Reported measurements

compound, source, unit cell
"LiNbO3 (R3c, 298 K)", measured, "a = 5.15 Å, c = 13.867 Å"
Sb (trigonal), measured, a = 4.31 Å
"SrHg11 (Pm-3m, BaHg11 type)", measured, a = 9.51 Å
"LiPb (Pm-3m, B2)", measured, a = 3.561 Å
"AlSb (F-43m, sphalerite, 298 K)", measured, a = 6.136 Å
"Cu8GeS6 (α, orthorhombic, larger cell setting)", measured, "a = 9.907 Å, b = 9.907 Å, c = 9.87 Å"
"Y2C3 (I-43d, Pu2C3 type, cubic)", measured, a = 8.214 Å
Cu3SnS4 (tetragonal), measured, "a = 5.38 Å, c = 10.76 Å"
Rh43Ga51.75Ge17.25 (defect silicide type), measured, a = 5.77 Å
"Pb8Mn(Si2O7)3 (R-3c, barysilite)", measured, "a = 9.821 Å, c = 38.38 Å"
"TiO (monoclinic, ordered vacancies, pseudo-cubic subcell, gamma is the unique angle)", measured, "a = 4.2 Å, b = 4.143 Å, c = 4.142 Å"
Nd2Fe14BH5, measured, "a = 8.93 Å, c = 12.32 Å"